Researchers measured KNbO3 (perovskite) and found that its ferroelectric Curie temperature is 415 °C.
When Sr0.5Ba0.5Nb2O6 (tungsten bronze) is measured, the ferroelectric Curie temperature is 121 °C.
Researchers measured K0.5Bi0.5TiO3 (ceramic, relaxor, permittivity maximum at 1 MHz) and found that its ferroelectric Curie temperature is 384 °C.
Researchers measured PbTiO3 (tetragonal to cubic) and found that its ferroelectric Curie temperature is 490 °C.
When Sr2Bi4Ti5O18 (ceramic, five-layer Aurivillius, sol-gel, sintered at 1050 C, 94% dense) is measured, the ferroelectric Curie temperature is 259 °C.
Researchers measured Sr4KLiNb10O30 (tetragonal) and found that its ferroelectric Curie temperature is 145 °C.
Researchers measured NaVO3 (approximate) and found that its ferroelectric Curie temperature is 330 °C.
Researchers measured BaMg0.3102Ti0.6898O3 (ceramic, tetragonal perovskite, auto combustion method, sintered at 1200 C) and found that its ferroelectric Curie temperature is 126 °C.
Researchers measured BaTiO3 and found that its ferroelectric Curie temperature is 130 °C.
When BaTiO3 (tetragonal, tetragonal to cubic transition) is measured, the ferroelectric Curie temperature is 120 °C.
When BaTiO3 (ceramic, 0.05 wt% Ho additive) is measured, the ferroelectric Curie temperature is 128 °C.
When Bi3.6Pr0.4Ti3O12 (ceramic) is measured, the ferroelectric Curie temperature is 518 °C.